Laboratory data

[measured] Al2O3 (ceramic, 99.6% Al2O3 substrate): Poisson's ratio = 0.2
[measured] NaCl: Poisson's ratio = 0.28
[measured] Fe (Im-3m, polycrystal, bcc, derived from measured elastic moduli): Poisson's ratio = 0.29
[measured] Li (Im-3m, bcc, annealed, 298 K): Poisson's ratio = 0.362
[measured] MgO (Fm-3m, rock salt, Hill average of single-crystal constants, 300 K): Poisson's ratio = 0.185
[measured] Mg2SiO4 (Pnma, olivine, Hill average of single-crystal constants, 298 K): Poisson's ratio = 0.24
[measured] Mn2SiO4 (isotropic, derived from measured elastic moduli, 300 K): Poisson's ratio = 0.315
[measured] Bi2S2.91Cl0.09 (polycrystal, 298 K): Poisson's ratio = 0.19